Experimental results

## CaB2Si2O8 (at 589 nm, danburite, single listed index)
Experimental results
refractive index: 1.63

## BN (at 4000 nm, cubic, 298 K)
Experimental results
refractive index: 1.99

## ZnSe (F-43m, at 10600 nm, zincblende)
Experimental results
refractive index: 2.42

## Gd2(MoO4)3 (at 457.9 nm, along a)
Experimental results
refractive index: 1.8762

## CaCl2(H2O)6 (at 589 nm, in the basal plane)
Experimental results
refractive index: 1.5504

## HgS (at 630 nm, trigonal (32), in the basal plane, 293 K)
Experimental results
refractive index: 2.83

## Mn1.82Al1.86Mg0.24Fe0.09Si0.98O5(OH)4 (P63, at 589 nm, kellyite, greatest principal value)
Experimental results
refractive index: 1.646

## (CaO)4(Al2O3)(CO2)0.5(H2O)12 (at 589 nm, along c)
Experimental results
refractive index: 1.514

## Si3N4 (amorphous, film, at 633 nm)
Experimental results
refractive index: 2

## AlPO4(H2O)2 (at 589 nm, middle principal value)
Experimental results
refractive index: 1.565

## CdS (at 589.3 nm, along c)
Experimental results
refractive index: 2.526

## CaAl2Si2O8 (at 589 nm, orthorhombic anorthite, greatest principal value)
Experimental results
refractive index: 1.584

## CePO4(H2O) (at 589 nm, greatest principal value)
Experimental results
refractive index: 1.654

## CaWO4 (I41/a, at 589 nm, scheelite)
Experimental results
refractive index: 1.92

## ZrSiO4 (zircon, average for white light, 273 K)
Experimental results
refractive index: 1.9

## BaSnO3 (Pm-3m, at 800 nm, cubic perovskite, melt-grown)
Experimental results
refractive index: 2.07

## UO3(H2O)2 (Pbca, at 589 nm, schoepite, least principal value)
Experimental results
refractive index: 1.69

## MgSiO3 (at 589 nm, enstatite (orthorhombic), natural colourless gem, Mg-rich, greatest principal value)
Experimental results
refractive index: 1.668

## LiTaO3 (at 589 nm, greatest principal value)
Experimental results
refractive index: 2.1902

## InAs (at 696.5 nm)
Experimental results
refractive index: 3.839

## Ca2Mn(AsO4)2(H2O)2 (at 589 nm, brandtite, least principal value)
Experimental results
refractive index: 1.709

## ZnS (F-43m, at 800 nm, zincblende)
Experimental results
refractive index: 2.315

## CaBePO4(OH) (at 589 nm, hydroxyl-herderite, brown natural crystal, 0.20% F, middle principal value)
Experimental results
refractive index: 1.63

## Na4CaSi3O9 (isotropic, white or unspecified visible light)
Experimental results
refractive index: 1.571

## S (at 589 nm, α, orthorhombic, least principal value)
Experimental results
refractive index: 1.9579

## BaAl2Si2O8 (at 589 nm, celsian, natural mineral, 94 mol% celsian, 2.2 wt% Fe2O3, least principal value)
Experimental results
refractive index: 1.593

## ZnGeP2 (at 5300 nm, along c, 293 K)
Experimental results
refractive index: 3.15

## Si (amorphous, film, at 2000 nm, electron beam evaporated, substrate below 300 C)
Experimental results
refractive index: 3.4

## NiSO4(H2O)6 (at 656 nm, retgersite (tetragonal, α), along c)
Experimental results
refractive index: 1.4844

## LiNbO3 (along c)
Experimental results
refractive index: 2.16

## Al2O3 (at 1000 nm, sapphire, along c)
Experimental results
refractive index: 1.757

## Gd2SiO5 (Ce-doped scintillator)
Experimental results
refractive index: 1.85